Laboratory data

BeO (ceramic, 298 to 573 K) | experimental | thermal conductivity 270 W/(m K)
CaCO3 (R-3c, calcite, 83 K) | experimental | thermal conductivity 20 W/(m K)
Ti (polycrystal, commercially pure, ASTM grade 4, 1088 K) | experimental | thermal conductivity 21.4 W/(m K)
Ag (293 K) | experimental | thermal conductivity 426.77 W/(m K)
Te (in the basal plane, 273.2 K) | experimental | thermal conductivity 2.1 W/(m K)
Si3N4 (ceramic, approximate, dense pressureless-sintered or hot-pressed ceramic, 298 K) | experimental | thermal conductivity 30 W/(m K)
Sc2O3 (Ia-3, undoped) | experimental | thermal conductivity 18 W/(m K)
C (Fd-3m, diamond, 273 K) | experimental | thermal conductivity 2760 W/(m K)
Nb (bcc, 293 K) | experimental | thermal conductivity 52.5 W/(m K)
Ba8Ga16Ge30 (clathrate, lattice part, 298 K) | experimental | thermal conductivity 1 W/(m K)
ZnO (hexagonal, mean over crystal axes, 80 K) | experimental | thermal conductivity 260 W/(m K)
Mo (wire annealed at 200 C, 273 K) | experimental | thermal conductivity 139 W/(m K)
Al2O3 (R-3c, corundum, mean of c and a axis directions) | experimental | thermal conductivity 40 W/(m K)
Cu (approximate value) | experimental | thermal conductivity 408 W/(m K)
Al6Si2O13 (mullite, 1273 K) | experimental | thermal conductivity 3.77 W/(m K)
TiS1.5Se0.5 (polycrystal, lattice part, textured polycrystal, in the basal plane, 700 K) | experimental | thermal conductivity 1.2 W/(m K)